{"formula": "I (monoclinic)", "source": "experimental", "work function [eV]": 5.4}
{"formula": "W (Im-3m, (111) face, bcc)", "source": "experimental", "work function [eV]": 4.4}
{"formula": "Pd (Richardson plot, bulk metal)", "source": "experimental", "work function [eV]": 5}
{"formula": "PtSi (approximate mid-value of reported values)", "source": "experimental", "work function [eV]": 5.4}
{"formula": "W ((100) face, bcc)", "source": "experimental", "work function [eV]": 4.8}
{"formula": "Fe", "source": "experimental", "work function [eV]": 4.4}
{"formula": "Pd", "source": "experimental", "work function [eV]": 5.2}
{"formula": "Cr (electrolytic Cr heated in H2, 0 K)", "source": "experimental", "work function [eV]": 4.6}
{"formula": "W ((320) face, 78 K)", "source": "experimental", "work function [eV]": 4.6}
{"formula": "Ga", "source": "experimental", "work function [eV]": 4.2}
{"formula": "ThC2 (Richardson constant about 550 A/cm2K2)", "source": "experimental", "work function [eV]": 3.5}
{"formula": "TiO2 (film, polycrystalline thin film)", "source": "experimental", "work function [eV]": 5.4}
{"formula": "Au (given as Fermi level depth below vacuum)", "source": "experimental", "work function [eV]": 5.1}
{"formula": "MgO (film, 8-atomic-layer film on Mo(001))", "source": "experimental", "work function [eV]": 3.2}
{"formula": "La (thermal work function)", "source": "experimental", "work function [eV]": 3.3}
{"formula": "Re (P63/mmc, hcp (A3))", "source": "experimental", "work function [eV]": 4.8}